{"formula": "Pb3(TeO3)2Br2 (monoclinic)", "source": "measured", "unit cell": "a = 16.915 Å, b = 5.681 Å, c = 11.062 Å"}
{"formula": "HBO2 (monoclinic β, P21/a setting)", "source": "measured", "unit cell": "b = 8.852 Å"}
{"formula": "RbHSO4 (monoclinic, class 2/m)", "source": "measured", "unit cell": "a = 14.36 Å, b = 4.62 Å, c = 14.81 Å"}
{"formula": "Sr0.7Ca0.3CuO2 (P4/mmm, ceramic, infinite-layer)", "source": "measured", "unit cell": "a = 3.902 Å, c = 3.351 Å"}
{"formula": "Fe (Im-3m, bcc, 298 K)", "source": "measured", "unit cell": "a = 2.85 Å"}
{"formula": "CsB5O8 (α, monoclinic)", "source": "measured", "unit cell": "b = 9.59 Å, c = 6.79 Å"}
{"formula": "NiAs2 (pararammelsbergite)", "source": "measured", "unit cell": "a = 5.74 Å, b = 5.81 Å, c = 11.41 Å"}
{"formula": "C (P63/mmc, graphite)", "source": "measured", "unit cell": "a = 2.456 Å, c = 6.694 Å"}
{"formula": "ErGaO3 (orthorhombic)", "source": "measured", "unit cell": "a = 5.239 Å, b = 5.527 Å, c = 7.522 Å"}
{"formula": "Zr92.5Sc13Y2O207.5 (t' (tetragonal), pseudo-cubic fluorite-type cell)", "source": "measured", "unit cell": "a = 5.094 Å, c = 5.132 Å"}
{"formula": "Nd0.6Sr0.4Mn0.7Co0.3O3 (powder, orthorhombic perovskite, 298 K)", "source": "measured", "unit cell": "a = 5.46 Å, b = 7.694 Å, c = 5.404 Å"}
{"formula": "NaBr", "source": "measured", "unit cell": "a = 5.962 Å"}
{"formula": "(NH4)3Tc2Cl8(H2O)2 (P3121)", "source": "measured", "unit cell": "a = 13.04 Å, c = 8.4 Å"}
{"formula": "Ga2S3 (α, monoclinic, ordered, cell with beta 121.22 deg)", "source": "measured", "unit cell": "b = 6.41 Å, c = 7.038 Å"}
{"formula": "NaYS2 (R-3m, α-NaFeO2 type)", "source": "measured", "unit cell": "a = 3.968 Å, c = 19.89 Å"}
{"formula": "FeO1.058 (Fm-3m, powder, wüstite, NaCl type)", "source": "measured", "unit cell": "a = 4.303 Å"}
{"formula": "Mn2Gd (Fd-3m, C15)", "source": "measured", "unit cell": "a = 7.724 Å"}
{"formula": "Ag2S (II, argentite, cubic, 462 K)", "source": "measured", "unit cell": "a = 4.87 Å"}
{"formula": "Ni3Sn (P63/mmc, LT, Mg3Cd type)", "source": "measured", "unit cell": "a = 5.3 Å"}
{"formula": "Pb6Sb14S27 (P63, zinckenite, subcell; true c is doubled)", "source": "measured", "unit cell": "c = 4.333 Å"}
{"formula": "ThCo5 (P6/mmm, CaCu5 type)", "source": "measured", "unit cell": "a = 4.99 Å, c = 3.988 Å"}
{"formula": "Dy2Co7B3 (P6/mmm, 298 K)", "source": "measured", "unit cell": "a = 5.049 Å"}
{"formula": "NaF", "source": "measured", "unit cell": "a = 4.6 Å"}
{"formula": "ZnSO4 (zinkosite (barite type), 298 K)", "source": "measured", "unit cell": "a = 8.588 Å, b = 6.74 Å, c = 4.77 Å"}